Laboratory data

In the laboratory, Ga2Se3 (β, wurtzite) shows a melting point of 1020 °C.

In the laboratory, SiF4 (triple point, 1320 Torr) shows a melting point of -90.3 °C.